Reported measurements

According to lab measurements, Fe0.78Al0.22 has a Curie temperature of 680 °C.
In the laboratory, Fe0.224Ni0.776 (78.5 wt% Ni, soft magnetic alloy) shows a Curie temperature of 600 °C.
In the laboratory, BaFe12O19 (magnetoplumbite) shows a Curie temperature of 452 °C.
In the laboratory, Fe0.912Si0.088 (4.6% Si by weight) shows a Curie temperature of 720 °C.
In the laboratory, Fe (high purity, 0.05% impurity) shows a Curie temperature of 770 °C.
According to lab measurements, Li0.7Fe1.9Ti0.4O4 (ceramic, spinel) has a Curie temperature of 499 °C.
In the laboratory, Fe0.9432Si0.0568 (bcc) shows a Curie temperature of 750 °C.
According to lab measurements, Fe4.2Co69Ta1.8B17Si8 (amorphous) has a Curie temperature of 390 °C.
In the laboratory, Fe5C2 (C2/c, powder, Hägg carbide, monoclinic) shows a Curie temperature of 248 °C.
According to lab measurements, Cu0.056Ni0.944 (polycrystal, fcc, annealed and slowly cooled) has a Curie temperature of 297 °C.
In the laboratory, SrFe12O19 (M-type hexagonal ferrite) shows a Curie temperature of 460 °C.
According to lab measurements, Fe3O4 (magnetite, approximate) has a Curie temperature of 580 °C.
According to lab measurements, Ni0.36Zn0.64Fe2O4 (Fd-3m, spinel) has a Curie temperature of 125 °C.
According to lab measurements, Fe has a Curie temperature of 774 °C.
In the laboratory, Fe50Co50 shows a Curie temperature of 930 °C.
According to lab measurements, Fe0.780Al0.220 has a Curie temperature of 650 °C.
In the laboratory, CaFe4O7 (ceramic, 0.6 mol% Y2O3 added) shows a Curie temperature of 103 °C.
In the laboratory, SrFe12O19 shows a Curie temperature of 452 °C.
In the laboratory, Ni50.4Mn27.2Ga22.5 shows a Curie temperature of 103 °C.
According to lab measurements, Li0.9Fe1.3Ti0.8O4 (ceramic, spinel) has a Curie temperature of 231 °C.